The band gap is 1.0 eV for YP and 0.62 eV for Ge₃₀P₁₆Te₈.